Measured properties

| compound | bond length [Å], lab-measured |
|---|---|
| RbN3 (for Rb-N) | 3.11 |
| PbFCl (P4/nmm, PbFCl type, for Pb-Cl) | 3.07 |
| TiCl3 (δ, for Ti-Cl) | 2.5 |
| Si3N4 (P63, β, average Si-N bond length, for Si-N) | 1.73 |
| Mn7(OH)8(AsO4)2 (allactite, Mn(4) site, to non-hydroxyl O, shortest, for Mn-O) | 2.115 |
| Pm (P63/mmc, α-La type, for Pm-Pm) | 3.62 |
| Cs8Mo30S32 (R-3, within Mo(1) triangle, for Mo-Mo) | 2.65 |
| Ta (for Ta-Ta) | 2.85 |